Measured properties

Measurements on BeO (polycrystal, 298 K) yield a Young's modulus of 396 GPa. By experiment, one obtains for (ZrO2)0.972(Y2O3)0.028 (ceramic, tetragonal, 99.6% dense, sintered at 1500 C, minor cubic phase) a Young's modulus of 221 GPa. By experiment, one obtains for HfB2 (ceramic, 1673 K) a Young's modulus of 300 GPa. Measurements on Al (fcc, derived from single-crystal elastic constants, along [311]) yield a Young's modulus of 69 GPa. By experiment, one obtains for NbN (ε, hexagonal) a Young's modulus of 483.4 GPa. By experiment, one obtains for Th (298 K) a Young's modulus of 68.9 GPa. Measurements on Ti2SC (polycrystal, fully dense, fine-grained, about 6 vol% anatase impurity, 298 K) yield a Young's modulus of 316 GPa. By experiment, one obtains for Si (polycrystal) a Young's modulus of 167 GPa. By experiment, one obtains for Nb (Im-3m, polycrystal, bcc, machined rod, 0.35 wt% Ta, 573 K) a Young's modulus of 100 GPa. Measurements on HfB2 (ceramic, 298 K) yield a Young's modulus of 530 GPa. Measurements on C (graphite, along c, 293 K) yield a Young's modulus of 35 GPa. Measurements on SiO2 (amorphous, quartz glass fibre) yield a Young's modulus of 78 GPa. Measurements on W (polycrystal, hard-drawn wire) yield a Young's modulus of 365 GPa. By experiment, one obtains for Fe (bcc, along [100]) a Young's modulus of 124 GPa. Measurements on C (graphene, approximate value, in the basal plane) yield a Young's modulus of 1000 GPa. By experiment, one obtains for YVO4 a Young's modulus of 133 GPa. By experiment, one obtains for Ta (Im-3m, bcc, 293 K) a Young's modulus of 185 GPa. Measurements on SiO2 (α-quartz, along c) yield a Young's modulus of 97 GPa. Measurements on Au yield a Young's modulus of 79 GPa. By experiment, one obtains for Ni (polycrystal, 298 K) a Young's modulus of 204 GPa. By experiment, one obtains for Pd (polycrystal, drawn) a Young's modulus of 117.7 GPa. By experiment, one obtains for Au (Fm-3m, fcc (A1), 298 K) a Young's modulus of 77.47 GPa. By experiment, one obtains for Fe (Im-3m, α, bcc, along [111]) a Young's modulus of 284 GPa. Measurements on ZnTe (film, epilayer) yield a Young's modulus of 61.8 GPa. By experiment, one obtains for ((Fe0.7Co0.3)0.75B0.2Si0.05)96Nb4 (amorphous) a Young's modulus of 210 GPa. By experiment, one obtains for SiO2 (amorphous, silica fiber, 99.999 wt% SiO2) a Young's modulus of 69 GPa. By experiment, one obtains for Rh a Young's modulus of 378 GPa. By experiment, one obtains for Ti (polycrystal, commercial purity, grade 2, tensile, 473 K) a Young's modulus of 90 GPa. Measurements on BeAl2O4 (alexandrite, Cr-doped laser rod) yield a Young's modulus of 445 GPa. Measurements on Tl yield a Young's modulus of 8.27 GPa. By experiment, one obtains for Al (polycrystal, rolled, approximate, 298 K) a Young's modulus of 70 GPa. Measurements on Sm (rhombohedral) yield a Young's modulus of 50 GPa.